Experiments find that ZrN (298 K) has a formation enthalpy of -368.4 kJ/mol.

Experiment gives Mg2V2O7 (P-1, triclinic, 298 K) a formation enthalpy of -2835.9 kJ/mol.

Experiments find that FeCl3 (298.15 K) has a formation enthalpy of -399.49 kJ/mol.

Experiments find that CaSO4 (anhydrite, 298 K) has a formation enthalpy of -1435 kJ/mol.